cuprous telluride
Band gap: 1.04 eV

disilver telluride (Ag2Te)
Band gap: 0.06 eV